Measured properties

TlCl (at 63000 nm, residual-ray band) by measurement -> reflectance 38 %
Ag (at 1500 nm, solid piece) by measurement -> reflectance 97.3 %